Experimental results

In the laboratory, Yb0.01Y0.99Al3(BO3)4 (in the basal plane, 298 to 573 K) shows a linear thermal expansion coefficient of 1.4 10⁻⁶/K.

According to lab measurements, CrSi2 (P6222, C40, 298 to 773 K) has a linear thermal expansion coefficient of 12 10⁻⁶/K.